Reported measurements

Experiments find that Bi3GaSb2O11 (cubic, experimental) has a density of 8.7 g/cm³.